Reported measurements

- KTaO3 (at 3 GHz, 297 K): static permittivity (measured) 238
- PbTe (approximate, at very low temperature): static permittivity (measured) 1400
- EuTiTaO6 (Pnma, ceramic, aeschynite, at microwave frequency, approximate): static permittivity (measured) 41
- SrZrO3 (Pnma, ceramic, orthorhombic perovskite, at 10 kHz): static permittivity (measured) 21